Reported measurements

- InP (1e+17 carriers per cm³, at 1e17 cm-3 doping): electron mobility (lab-measured) 3000 cm²/(V s)
- AlSb (purest available material, drift, 300 K): electron mobility (lab-measured) 200 cm²/(V s)
- InP: electron mobility (lab-measured) 6460 cm²/(V s)
- GaAs (undoped semi-insulating, LEC-grown, Hall, 300 K): electron mobility (lab-measured) 4500 cm²/(V s)
- ZnO (film, 4.9e+19 carriers per cm³, undoped n-type, sputtered on n-GaN/Al2O3, Hall, 298 K): electron mobility (lab-measured) 6.95 cm²/(V s)
- PbS (Fm-3m, halite, high purity, 300 K): electron mobility (lab-measured) 575 cm²/(V s)
- Si (Fd-3m, diamond, 298 K): electron mobility (lab-measured) 1750 cm²/(V s)
- ZnO (2e+17 carriers per cm³, n-type, melt grown in Ir crucible): electron mobility (lab-measured) 200 cm²/(V s)
- C (film, diamond, n-type, P-doped 1e18 cm-3, Hall, 298 K): electron mobility (lab-measured) 180 cm²/(V s)
- InAs (cubic, 300 K): electron mobility (lab-measured) 33000 cm²/(V s)
- SiC (P63mc, 6e+17 carriers per cm³, 6H, n-type, sublimation-grown bulk): electron mobility (lab-measured) 150 cm²/(V s)
- ZnO (film, B-doped, LPCVD at 155 C, before damp-heat exposure, Hall): electron mobility (lab-measured) 33 cm²/(V s)
- Ag2S: electron mobility (lab-measured) 50 cm²/(V s)
- GaN (film, Si-implanted at 300 C to about 1e19 cm-3, annealed 1150 C 120 s, sheet value, Hall): electron mobility (lab-measured) 47 cm²/(V s)
- CdTe (F-43m, 5e+17 carriers per cm³, cubic, n-type, grown from Cd solution at 800 C, Hall, 293 K): electron mobility (lab-measured) 625 cm²/(V s)
- Hg0.2Cd0.8Te (F-43m, zincblende, approximate, 300 K): electron mobility (lab-measured) 2000 cm²/(V s)
- Al0.67Ga0.33N (film, 1.9e+14 carriers per cm³, n-type, undoped, as grown by MOCVD, Hall, 298 K): electron mobility (lab-measured) 19.1 cm²/(V s)
- Se (α-monoclinic, approximate value, perpendicular to the (101) plane, drift, 294 K): electron mobility (lab-measured) 2 cm²/(V s)
- SiC (P63mc, 4H, doping 1e16 cm-3, in the basal plane, 298 K): electron mobility (lab-measured) 800 cm²/(V s)
- InAs (film, heavily Si-doped thin film, sheet density 1.93e13 cm-2, Hall, 295 K): electron mobility (lab-measured) 5520 cm²/(V s)
- Ga0.32In0.68P (1.2e+17 carriers per cm³, n-type, S-doped, Hall, 300 K): electron mobility (lab-measured) 500 cm²/(V s)
- GaAs (3.8e+15 carriers per cm³, n-type, undoped, 300 K): electron mobility (lab-measured) 6400 cm²/(V s)
- GaAs (highest experimental value, Hall, 300 K): electron mobility (lab-measured) 8800 cm²/(V s)
- ZnS (298 K): electron mobility (lab-measured) 150 cm²/(V s)
- AgInSe2 (5e+17 carriers per cm³, n-type, annealed under S or Se deficiency): electron mobility (lab-measured) 600 cm²/(V s)
- Ga2O3 (R-3c, film, α (corundum), Sn-doped, 1e18-1e19 cm-3, Mist-CVD film): electron mobility (lab-measured) 24 cm²/(V s)
- AlN (film, 1.8e+15 carriers per cm³, n-type, Si-doped, sample A, 300 K): electron mobility (lab-measured) 125 cm²/(V s)
- GaN (film, 1e+18 carriers per cm³, Si-doped, in the basal plane, Hall, 300 K): electron mobility (lab-measured) 480 cm²/(V s)
- InSb (resistivity 0.005 ohm cm, 300 K): electron mobility (lab-measured) 60000 cm²/(V s)
- CdS (film, evaporated polycrystalline film, substrate 200 C, resistivity 270 ohm cm, thermally activated mobility, Hall, 300 K): electron mobility (lab-measured) 3.2 cm²/(V s)
- Ga2O3 (C2/m, film, 1e+20 carriers per cm³, β, Sn-doped, MBE homoepitaxial film, Hall, 298 K): electron mobility (lab-measured) 39 cm²/(V s)
- HgSe (cubic, 300 K): electron mobility (lab-measured) 18500 cm²/(V s)